Pb2Se2O7 has an energy gap of approximately 3.49 eV. LaTaON2's energy gap is around 2.0 eV.